Values from experiment

FeSi2 (film, β, orthorhombic, approximate, from intrinsic conductivity at 900 K and above, doped polycrystalline sputtered film, resistivity vs temperature) was studied experimentally, and its band gap equals 0.8 eV. CdS (P63mc, wurtzite, 300 K) was studied experimentally, and its band gap equals 2.5 eV. As measured, CsF is found to have a band gap of 9.8 eV. AlP (indirect) was studied experimentally, and its band gap equals 2.5 eV. As measured, InP (F-43m, zincblende, direct, 77 K) is found to have a band gap of 1.4 eV. As measured, In0.485Ga0.515P (direct, approximate value, lattice-matched to GaAs) is found to have a band gap of 1.9 eV. As measured, GaAs (direct, at zone centre, estimated for 0 K, 0 K) is found to have a band gap of 1.5 eV. InAs was studied experimentally, and its band gap equals 0.3 eV. CuCl (γ, cubic, direct, at low temperature) was studied experimentally, and its band gap equals 3.4 eV. PbO was studied experimentally, and its band gap equals 2.3 eV. C (polycrystal, diamond, CVD diamond) was studied experimentally, and its band gap equals 5.5 eV. As measured, MoTe2 (bulk) is found to have a band gap of 1.0 eV. As measured, Ir3Si5 (monoclinic, indirect, 300 K) is found to have a band gap of 1.2 eV. KAgTeS3 (α) was studied experimentally, and its band gap equals 2.2 eV. BaTiO3 (tetragonal, approximate) was studied experimentally, and its band gap equals 3.2 eV. As measured, LiBaF3 is found to have a band gap of 9.8 eV.